Reported measurements

Q: What unit cell has been measured for NaKThF6 (P-3, hexagonal)?
A: c = 7.891 Å.

Task: give the experimental result for Ca2Fe2O5.
Answer: unit cell a = 5.597 Å, b = 14.763 Å, c = 5.427 Å

Q: What unit cell has been measured for In (I4/mmm, A6, tetragonal, face-centred tetragonal cell, F4/mmm setting)?
A: a = 4.588 Å, c = 4.938 Å.

Q: What unit cell has been measured for CaS2O6(H2O)4 (hexagonal)?
A: a = 12.41 Å, c = 18.72 Å.

Q: What unit cell has been measured for (Cr0.52Fe0.48)1.23Sb (P63/mmc, partially filled Ni2In type)?
A: a = 4.158 Å, c = 5.365 Å.

Q: What unit cell has been measured for Dy3Ga2(GaO4)3 (Ia-3d, garnet, 298 K)?
A: a = 12.307 Å.

Q: What unit cell has been measured for CuCl (γ, cubic, 298 K)?
A: a = 5.406 Å.

Task: give the experimental result for MgAl6O10 (cubic).
Answer: unit cell a = 7.98 Å

Task: give the experimental result for Fe (Fm-3m, fcc, high-temperature phase, stable 912-1394 C).
Answer: unit cell a = 3.65 Å

Task: give the experimental result for TmMn1.5Ni3.5 (F-43m, AuBe5 type).
Answer: unit cell a = 6.962 Å

Task: give the experimental result for CdTe (F-43m, zincblende).
Answer: unit cell a = 6.444 Å

Q: What unit cell has been measured for Sb2(P2O7)2 (β)?
A: a = 8.018 Å, b = 16.134 Å, c = 8.029 Å.

Task: give the experimental result for Y2Fe17C3.
Answer: unit cell a = 8.66 Å, c = 8.4 Å

Task: give the experimental result for Ni(OH)2.
Answer: unit cell a = 3.12 Å, c = 4.6 Å

Task: give the experimental result for Ba8Si46 (Pm-3n, type I clathrate).
Answer: unit cell a = 10.328 Å

Q: What unit cell has been measured for C (graphite β, rhombohedral, hexagonal axes)?
A: a = 2.461 Å, c = 10.061 Å.